[lab-measured] Si3N4 (ceramic, at 10 GHz): static permittivity = 7.9
[lab-measured] CuNb2O6 (ceramic, microwave frequency): static permittivity = 17.1
[lab-measured] Pb0.75Ca2.25MgNb2O9 (ceramic, at microwave frequency): static permittivity = 46
[lab-measured] LiNbO3 (constant strain, in the basal plane): static permittivity = 44
[lab-measured] GdScO3 (orthorhombic perovskite, 298 K): static permittivity = 21
[lab-measured] Ca0.7La0.3Ti0.7Al0.3O3 (ceramic, orthorhombic, microwave frequency): static permittivity = 46
[lab-measured] Ba3Zn0.25Mg0.75Nb2O9 (ceramic, microwave frequency): static permittivity = 34
[lab-measured] Ba0.80Sr0.20TiO3 (ceramic): static permittivity = 1419
[lab-measured] Si3N4 (crystalline): static permittivity = 9.4
[lab-measured] MgO (at 1 MHz, 298 K): static permittivity = 9.65
[lab-measured] ZrO2 (approximate, gate dielectric): static permittivity = 24
[lab-measured] Se (amorphous, at 100 Hz-10 GHz, 298 K): static permittivity = 6
[lab-measured] ZnO (film): static permittivity = 10.3
[lab-measured] InAs: static permittivity = 14.9
[lab-measured] ZnO (P63mc, wurtzite): static permittivity = 8.15
[lab-measured] InP (F-43m, zincblende, 300 K): static permittivity = 12.56
[lab-measured] Ca3SnSi2O9 (ceramic, cuspidine structure, microwave frequency): static permittivity = 8.4
[lab-measured] NH4H2PO4 (45 degree Z-cut, approximate, along c, 298 K): static permittivity = 15
[lab-measured] CuCl (F-43m, zincblende, clamped (constant strain)): static permittivity = 8.3
[lab-measured] S (sublimed, at 0.1-1 kHz, 298 K): static permittivity = 3.69
[lab-measured] Ba4Sm9LiTi18O54 (ceramic, microwave frequency): static permittivity = 85.4
[lab-measured] SiO2 (quartz, effective value, rounded): static permittivity = 5
[lab-measured] MgWO4 (component eps22, at 5 to 500 kHz, 298 K): static permittivity = 18
[lab-measured] PbNb2O6 (ceramic, thickness direction of transducer element): static permittivity = 225